Measurements on Al(OH)3 (P21/c, at 589 nm, gibbsite, middle principal value) yield a refractive index of 1.6. Measurements on SrTe (Fm-3m, at 589 nm, rock-salt) yield a refractive index of 2.4.